Laboratory data

Researchers measured Ta2Si (I4/mcm, Al2Cu type) and found that its density is 13.56 g/cm³.

When Mg(UO2)2(PO4)2(H2O)8 (P4/mmm, meta-saleeite, X-ray density) is measured, the density is 3.23 g/cm³.